Experimental results

As measured, CaSe is found to have a static permittivity of 7.8.
As measured, SiO2 (amorphous, film, low-temperature CVD oxide, 180 nm thick) is found to have a static permittivity of 3.9.